Laboratory data

- ErCl3 (298 K): formation enthalpy (measured) -229.1 kcal/mol
- Cs2S (298 K): formation enthalpy (measured) -87 kcal/mol